Reported measurements

By experiment, one obtains for EuF2 (Fm-3m, fluorite, for Eu-F) a bond length of 2.53 Å.
Measurements on CdSe (P63mc, wurtzite, average of bond distances, for Cd-Se) yield a bond length of 2.63 Å.
By experiment, one obtains for Ti (P63/mmc, hcp, for Ti-Ti, 298 K) a bond length of 2.91 Å.
By experiment, one obtains for Cu3VS4 (P-43m, sulvanite, metal-metal contact, for Cu-V) a bond length of 2.7 Å.
Measurements on SbF5 (mean terminal Sb-F, tetrameric units, for Sb-F) yield a bond length of 1.82 Å.
Measurements on YPt2Al3 (Cmmm, for Pt-Pt) yield a bond length of 3.01 Å.
By experiment, one obtains for Nb2Se9 (P-1, triclinic, short distance of alternating Nb chain, for Nb-Nb) a bond length of 2.89 Å.
Measurements on TlBa2Ca2Cu3O9 (P4/mmm, Tl-1223, short apical bonds of flattened octahedron, for Tl-O, along c) yield a bond length of 2 Å.